Measured properties

## UN0.94C0.06
Lab-measured results
Néel temperature: 18 K

## MnO
Lab-measured results
Néel temperature: 122 K